| formula | bond length [Å], experimental |
|---|---|
| Al2SiO5 (Pnma, sillimanite, mean over six-coordinated Al1 site, for Al-O) | 1.912 |
| ICl3 (terminal bond in planar I2Cl6 dimer, for I-Cl) | 2.38 |
| Pd5B2 (C2/c, for B-Pd) | 2.18 |
| TlI (Pm-3m, CsCl type, metastable red cubic form, for Tl-I) | 3.64 |
| VOSO4(H2O)5 (short vanadyl V=O bond, for V-O) | 1.591 |
| HfI3 (β-ZrCl3 type, for Hf-I) | 2.87 |
| SiO2 (α-quartz, mean Si-O distance in the silicate tetrahedra, for Si-O) | 1.607 |
| SiO2 (P3121, α-quartz, shorter of two distances, for Si-O, 298 K) | 1.608 |
| K0.75NbMoP3O12 (Pbcm, for P-O) | 1.52 |
| YGe2 (I41/amd, α-ThSi2 type, for Ge-Ge) | 2.22 |
| CaCu3Mn4O12 (Im-3, cubic perovskite-like, for Mn-O) | 1.92 |
| NH4Cl (CsCl type, for N-H) | 1.03 |